Values from experiment

Task: give the experimental result for Au (polycrystal, cast block, average over directions).
Answer: shear modulus 28 GPa

Task: give the experimental result for Mo (1143 K).
Answer: shear modulus 106 GPa

Q: What shear modulus has been measured for H2O (ice)?
A: 3.5 GPa.

Q: What shear modulus has been measured for Ti?
A: 41 GPa.

Task: give the experimental result for Nb (polycrystal, compact niobium, 1670 K).
Answer: shear modulus 38 GPa

Task: give the experimental result for Ce.
Answer: shear modulus 12 GPa

Task: give the experimental result for Al (Fm-3m, fcc, 300 K).
Answer: shear modulus 25 GPa

Task: give the experimental result for Mg2SiO4 (olivine).
Answer: shear modulus 80 GPa

Task: give the experimental result for Na (bcc, 90 K).
Answer: shear modulus 3.4 GPa

Q: What shear modulus has been measured for ZnO (P63mc, ceramic, wurtzite)?
A: 44 GPa.

Task: give the experimental result for U.
Answer: shear modulus 70 GPa

Q: What shear modulus has been measured for ZrSiO4 (isotropic average)?
A: 109 GPa.

Task: give the experimental result for RbMnF3.
Answer: shear modulus 34 GPa

Q: What shear modulus has been measured for Au0.250Pd0.750 (polycrystal, annealed and quenched, 298 K)?
A: 46 GPa.

Q: What shear modulus has been measured for SrMoO4 (Hill average from single-crystal elastic constants)?
A: 33 GPa.

Q: What shear modulus has been measured for Gd?
A: 22 GPa.

Q: What shear modulus has been measured for InSb (F-43m, zincblende, isotropic polycrystal average)?
A: 24 GPa.

Q: What shear modulus has been measured for Ba (polycrystal, 298 K)?
A: 6.5 GPa.

Q: What shear modulus has been measured for C (diamond, Hill average from single-crystal moduli, 298 K)?
A: 536 GPa.

Q: What shear modulus has been measured for NaCl (Hill average of single-crystal elastic constants, 298 K)?
A: 15 GPa.

Task: give the experimental result for Al2O3 (R-3c, ceramic, α (corundum), 99.9% pure).
Answer: shear modulus 162 GPa

Q: What shear modulus has been measured for AgCl (Fm-3m)?
A: 8.1 GPa.

Task: give the experimental result for Li (cubic, 298 K).
Answer: shear modulus 3.4 GPa

Q: What shear modulus has been measured for Na2Al2Si3O10(H2O)2 (natrolite)?
A: 28 GPa.